Experimental results

- CuNaPO4 (α): unit cell (measured) a = 9.71 Å, b = 4.8 Å, c = 7.17 Å
- LaFe2Al8 (CeFe2Al8 type): unit cell (measured) a = 12.65 Å, b = 14.36 Å